## LiNbO3 (stoichiometric, in the basal plane, 293 to 973 K)
Experimental results
linear thermal expansion coefficient: 21 10⁻⁶/K

## Si (900 K)
Experimental results
linear thermal expansion coefficient: 4.2 10⁻⁶/K

## Np (Pnma, α, 99.97% purity, 100 K)
Experimental results
linear thermal expansion coefficient: 11 10⁻⁶/K

## LiB3O5 (Pna21, x, y, z axes as labelled in source, along y)
Experimental results
linear thermal expansion coefficient: -88 10⁻⁶/K

## Mo2C (orthorhombic)
Experimental results
linear thermal expansion coefficient: 8 10⁻⁶/K

## CuAlTe2 (I-42d, powder, chalcopyrite, average over directions, (2a+c)/3, 298 K)
Experimental results
linear thermal expansion coefficient: 9.1 10⁻⁶/K

## V (294 K)
Experimental results
linear thermal expansion coefficient: 8.9 10⁻⁶/K

## Nb (standard conditions)
Experimental results
linear thermal expansion coefficient: 7.3 10⁻⁶/K